[measured] InSb (cubic): elastic constant C11 = 68.4 GPa
[measured] FeS2 (Pa-3, pyrite, 573 K): elastic constant C11 = 375.4 GPa
[measured] Fe (298 K): elastic constant C11 = 228 GPa
[measured] Mg3Al2Si3O12 (Ia-3d, pyrope, garnet, 298 K): elastic constant C11 = 296.2 GPa
[measured] InSb (77.6 K): elastic constant C11 = 68.72 GPa
[measured] Fe (α, bcc, 298 K): elastic constant C11 = 237 GPa
[measured] Ge (298 K): elastic constant C11 = 130 GPa
[measured] C (graphite, adiabatic, 298 K): elastic constant C11 = 1160 GPa
[measured] Mg1.82Fe0.18SiO4 (olivine, 298 K): elastic constant C11 = 320.2 GPa
[measured] Ga (α-Ga): elastic constant C11 = 100 GPa
[measured] SiO2 (low-temperature quartz, constant electric field, 298 K): elastic constant C11 = 86.05 GPa
[measured] NaNO2 (orthorhombic): elastic constant C11 = 30.6 GPa
[measured] NaCl: elastic constant C11 = 49.56 GPa
[measured] TeO2: elastic constant C11 = 56 GPa
[measured] NaCl: elastic constant C11 = 47.9 GPa
[measured] NaCl: elastic constant C11 = 49.36 GPa
[measured] K2SO4 (orthorhombic, 293 K): elastic constant C11 = 53.57 GPa
[measured] Gd3Sc2Ga3O12 (Ia-3d, garnet): elastic constant C11 = 277.4 GPa
[measured] Mg (hexagonal): elastic constant C11 = 56.5 GPa
[measured] CsCl (Pm-3m, B2, 298 K): elastic constant C11 = 36.8 GPa
[measured] KAl0.545Cr0.455(SO4)2(H2O)12 (298 K): elastic constant C11 = 24.4 GPa
[measured] BaO: elastic constant C11 = 126 GPa
[measured] Fe2SiO4 (fayalite, 500 K): elastic constant C11 = 259.9 GPa
[measured] (NH4)2SO4: elastic constant C11 = 35.2 GPa